Measured properties

Experiment gives Bi2Te3 (tellurobismuthite, rhombohedral) a unit cell of a = 4.383 Å, c = 30.487 Å.
Experiments find that MgGeF6 (R-3, LiSbF6 type) has a unit cell of a = 5.09 Å, c = 13.04 Å.
Experiments find that Cs2MnMgF6 (R-3m, 12L elpasolite, Cs2NaCrF6 type) has a unit cell of a = 6.219 Å, c = 29.995 Å.
Experiments find that Ni3Ta (I4/mmm, D022) has a unit cell of a = 3.627 Å, c = 7.455 Å.